Reported measurements

Q: What unit cell has been measured for HfP2O7 (K6_1)?
A: a = 8.18 Å.

Task: give the experimental result for Pb6Sn2FeSb2S14 (potosiite, triclinic, pseudohexagonal cell of incommensurate structure).
Answer: unit cell a = 6.253 Å, b = 3.734 Å, c = 17.229 Å

Q: What unit cell has been measured for Li0.483Al0.517 (Fd-3m, B32 (NaTl type))?
A: a = 6.361 Å.

Q: What unit cell has been measured for GdMnO3 (film, orthorhombic, 44 nm strained film on (110) SrTiO3, main layer, 298 K)?
A: c = 5.372 Å.

Q: What unit cell has been measured for Li (bcc, 298 K)?
A: a = 3.5 Å.

Task: give the experimental result for CuInGeS4 (tetragonal).
Answer: unit cell a = 5.549 Å

Q: What unit cell has been measured for Fe (Fm-3m, γ, fcc, phase stable above 1183 K)?
A: a = 3.647 Å.

Q: What unit cell has been measured for Mo2B5 (R-3m, Mo2B5 type)?
A: a = 3.012 Å, c = 20.937 Å.

Q: What unit cell has been measured for Bi2O3 (α)?
A: b = 8.16 Å.

Q: What unit cell has been measured for SrF2 (powder, cubic, phase in 20% SrO/LaF3 catalyst)?
A: a = 5.8 Å.

Q: What unit cell has been measured for TiPo (P63/mmc, NiAs type, 298 K)?
A: a = 3.992 Å, c = 6.569 Å.

Q: What unit cell has been measured for NH4ClO4 (II (orthorhombic), 298 K)?
A: a = 9.231 Å, b = 5.813 Å, c = 7.453 Å.